Values from experiment

Experiments find that Fe2TiO5 (pseudobrookite, Cmcm setting, along c, 293 to 793 K) has a linear thermal expansion coefficient of 15 10⁻⁶/K. Experiment gives GaP (300 K) a linear thermal expansion coefficient of 5.3 10⁻⁶/K. Experiments find that SiC (ceramic, 298 to 423 K) has a linear thermal expansion coefficient of 2.7 10⁻⁶/K. Experiments find that Co (α, 500 K) has a linear thermal expansion coefficient of 14 10⁻⁶/K.